NbMo6S8 is a metal (E_g = 0 eV).

MnTe exhibits a band gap of 1.3 eV.

Cu2MnGeS4 is characterized by a band gap of approximately 2.21 eV.

Ag2MnSnS4 is known to have a band gap of 2.0 eV.

Ni3Mn is a metal (E_g = 0 eV).

E_g(MnO2 (β)) = 0.26 eV.